- Si (concentration 2E19 to 5E19, for Sb): activation energy of diffusion (lab-measured) 4 eV
- Au0.8Ni0.2 (for Au, 1068 to 1223 K): activation energy of diffusion (lab-measured) 1.7 eV
- AuAg (tracer self-diffusion in alloy of approximately 1:1 composition, for Au): activation energy of diffusion (lab-measured) 1.9 eV
- Nb (for O, 423 K): activation energy of diffusion (lab-measured) 1.2 eV
- Bi2O3 (doped with 1% CdO, low-temperature range, for Bi, 873 K): activation energy of diffusion (lab-measured) 0.85 eV
- Si (for Na): activation energy of diffusion (lab-measured) 0.76 eV
- KBr (anion diffusion via vacancy pairs only, from fit to tracer diffusion in divalent-doped crystals, for Br): activation energy of diffusion (lab-measured) 2.6 eV
- Si (amorphous, hydrogenated a-Si:H, approximate, varies with doping and time, for H): activation energy of diffusion (lab-measured) 1.5 eV